Measured properties

Experiment gives Al (294 K) a thermal conductivity of 225 W/(m K).
Experiment gives YCa4O(BO3)3 (along c, 373 K) a thermal conductivity of 2.17 W/(m K).
Experiments find that Pr (α, dhcp, 298 K) has a thermal conductivity of 12.5 W/(m K).
Experiments find that ZrC (773 K) has a thermal conductivity of 20 W/(m K).